Experimental results

Experiments find that CdS has a static permittivity of 8.64.

Experiment gives Nb2O5 (film, at 1 kHz, reactively sputtered) a static permittivity of 39.

Experiments find that Al2O3 (ceramic, at 10 kHz, 298 K) has a static permittivity of 9.48.

Experiment gives S (along a, 298 K) a static permittivity of 3.81.

Experiment gives Zn2Ti0.8Zr0.2O4 (α) a static permittivity of 33.

Experiments find that NdNbO4 (ceramic, at microwave frequency) has a static permittivity of 19.6.

Experiments find that Ca0.66La0.34Ti0.66Ga0.34O3 (ceramic, at microwave frequency) has a static permittivity of 48.

Experiment gives KBr (at lowest measured infrared frequency) a static permittivity of 4.58.

Experiments find that PbSe (1e+17 carriers per cm³, bulk n-type, oscillator fit, 298 K) has a static permittivity of 203.

Experiment gives (Mg0.7Zn0.3)0.95Co0.05TiO3 (ceramic, microwave, sintered at 1200 C, approximate) a static permittivity of 20.

Experiments find that KClO3 (293 K) has a static permittivity of 5.1.

Experiments find that Pb0.99Bi0.01ZrO3 (ceramic, orthorhombic perovskite, approximate value) has a static permittivity of 110.

Experiment gives KH2PO4 (free (unclamped), along c) a static permittivity of 21.3.

Experiments find that SnO2 (along c) has a static permittivity of 9.6.

Experiments find that SiO2 (amorphous, film, low-frequency value, thermally grown oxide) has a static permittivity of 3.9.

Experiment gives Al2O3 (α, at 1 MHz, in the basal plane, 298 K) a static permittivity of 9.34.

Experiment gives Sr2TmSbO6 (tetragonal, at 1 MHz) a static permittivity of 11.4.

Experiment gives LiTaO3 (in the basal plane, 298 K) a static permittivity of 54.

Experiments find that Nd(Mg0.43Ca0.07Sn0.5)O3 (at microwave frequencies (GHz)) has a static permittivity of 19.51.

Experiment gives Ba2NaNb5O15 (unclamped, 10 kHz, along a, 296 K) a static permittivity of 235.

Experiments find that LiNbO3 (eps33, along c) has a static permittivity of 28.

Experiment gives AgCl (Fm-3m, rock salt) a static permittivity of 11.5.

Experiments find that Ca0.6Li0.15Nd0.1833La0.0333TiO3 (ceramic, at microwave (GHz) frequency) has a static permittivity of 128.2.

Experiments find that KNbO3 (orthorhombic perovskite (mm2), along c) has a static permittivity of 40.

Experiments find that LiH (natural Li) has a static permittivity of 12.9.

Experiments find that Pr1.15Al0.85O3 (film, ALD film, annealed) has a static permittivity of 18.

Experiment gives BeO (ceramic, microwave substrate, 99.5% BeO) a static permittivity of 6.6.

Experiments find that KBr (Fm-3m, NaCl structure, 200 K) has a static permittivity of 4.78.

Experiments find that MoO3 (at 1-40 kHz, 298 K) has a static permittivity of 18.

Experiments find that C (Fd-3m, diamond, 500 Hz to 3 kHz, 293 K) has a static permittivity of 5.68.

Experiment gives SrLaAlO4 (I4/mmm, tetragonal, at 1 MHz) a static permittivity of 17.

Experiment gives BaCO3 (at 200 kHz, 291 K) a static permittivity of 8.53.